## Al (293 K)
Experimental results
Poisson's ratio: 0.35

## NaAlSi3O8 (albite)
Experimental results
Poisson's ratio: 0.28